Measured properties

When Ni2O3 (2p3/2, for Ni) is measured, the core-level binding energy is 855 eV. When Cu (2s, for Cu) is measured, the core-level binding energy is 1096.7 eV. Researchers measured Cr2O3 (2p3/2, for Cr) and found that its core-level binding energy is 576.2 eV. Researchers measured Os (4f7/2, for Os) and found that its core-level binding energy is 51 eV. Researchers measured Ni70Au30 (4f5/2, for Au) and found that its core-level binding energy is 87.3 eV. Researchers measured Al (2p, metal exposed under corroded conversion layer, for Al) and found that its core-level binding energy is 72.6 eV. When BaTiO3 (film, 2p3/2, sol-gel film annealed at 80 C, hexagonal nanocrystals in amorphous phase, for Ti) is measured, the core-level binding energy is 457.53 eV. When Cu2ZnSnS4 (film, 3d3/2; pulsed laser deposited, annealed, for Sn) is measured, the core-level binding energy is 495 eV. When BaTi0.96Fe0.04O3 (P4mm, ceramic, tetragonal perovskite, 2p, higher-energy peak of doublet, for Ti) is measured, the core-level binding energy is 463.42 eV. Researchers measured ZrO2 (film, 1s, approximate, for O) and found that its core-level binding energy is 529.8 eV. When CaCO3 (powder, 2p3/2, for Ca) is measured, the core-level binding energy is 347.3 eV. Researchers measured Zr76Fe24 (amorphous, 3d5/2, relative to Fermi level, for Zr) and found that its core-level binding energy is 178.6 eV. Researchers measured W (4d5/2, for W) and found that its core-level binding energy is 242.9 eV. Researchers measured Ce (3d5/2, for Ce) and found that its core-level binding energy is 883.9 eV. When Al2O3 (1s, referenced to C 1s at 285.0 eV, for O) is measured, the core-level binding energy is 531.8 eV. When CdI2 (3d5/2, for I) is measured, the core-level binding energy is 619.2 eV. When Ga (2p1/2, relative to Fermi level, for Ga) is measured, the core-level binding energy is 1143.6 eV. Researchers measured Fe (3p1/2, for Fe) and found that its core-level binding energy is 52.7 eV. When Ag2O (3d5/2, for Ag) is measured, the core-level binding energy is 368.5 eV. When SiO2 (film, Si 2p, oxide layer under 2 nm on silicon nitride, for Si) is measured, the core-level binding energy is 103.8 eV. When Ni70Au30 (4f7/2, for Au) is measured, the core-level binding energy is 83.6 eV. Researchers measured HfO2 (film, 4f7/2, Hf4+ component, C 1s at 285.0 eV, for Hf) and found that its core-level binding energy is 17.16 eV. Researchers measured ZnIn2S4 (layered, 4d3/2, relative to valence band maximum, for In, 298 K) and found that its core-level binding energy is 18.61 eV. Researchers measured NiWO4 (Ni 2p3/2, main line, for Ni) and found that its core-level binding energy is 857.5 eV.